Values from experiment

- FeCr2O4: Curie temperature (measured) 90 K